Measured properties

InI (orthorhombic) by measurement -> formation enthalpy -116 kJ/mol
SnTe (Fm-3m, NaCl structure (B1), 298 K) by measurement -> formation enthalpy -61.2 kJ/mol
Al4C3 (298 K) by measurement -> formation enthalpy -215.5 kJ/mol
Ag3Sb (298 K) by measurement -> formation enthalpy -23 kJ/mol
LiF (298.15 K) by measurement -> formation enthalpy -616 kJ/mol
Mn(NO3)2 (298 K) by measurement -> formation enthalpy -576.3 kJ/mol
UCl4(NH3)12 by measurement -> formation enthalpy -2220 kJ/mol
H0.30VO2 (rutile, 298 K) by measurement -> formation enthalpy -729.17 kJ/mol
SiC (F-43m, 3C) by measurement -> formation enthalpy -64 kJ/mol
RuBr3 (298.15 K) by measurement -> formation enthalpy -138 kJ/mol
As2Se3 (uncertainty 21 kJ/mol, 298.15 K) by measurement -> formation enthalpy -103 kJ/mol
Fe2O3 (298 K) by measurement -> formation enthalpy -822.71 kJ/mol
BaO (cubic) by measurement -> formation enthalpy -538 kJ/mol
K2Cr2O7 (P-1, α, 298.15 K) by measurement -> formation enthalpy -2033 kJ/mol
NaBO2 (trigonal, 298 K) by measurement -> formation enthalpy -976 kJ/mol
CuSO4 (orthorhombic, 298 K) by measurement -> formation enthalpy -769.9 kJ/mol